Laboratory data

In (face-centred tetragonal, 293 K) by measurement -> resistivity 9 μΩ cm
Fe (99.97% pure, 293 K) by measurement -> resistivity 9.8 μΩ cm